Laboratory data

Experiment gives BeSeO4(H2O)4 (at 589 nm, orthorhombic, least principal value) a refractive index of 1.4664.
Experiments find that BaZnF4 (at 1060 nm, along b) has a refractive index of 1.49.
Experiments find that BaF2 (at emission maximum, 220 or 300 nm) has a refractive index of 1.5.
Experiment gives Mg3Si4O10(OH)2 (powder, talc, rounded single value) a refractive index of 1.6.